formula & method & thermal conductivity [W/(m K)] \\
\hline
BN (hexagonal, pyrolytic BN, along a, 255 to 673 K) & experiment & 62.8 \\